Some typical values of the band-gap energy are 1.55 eV for CdSiAs2 and 3.9 eV for CdTeO3.